The band gap of Zr2Si is 0 eV, as it is metallic. What is the band gap of CePtSi3? It has none, as it is a metal.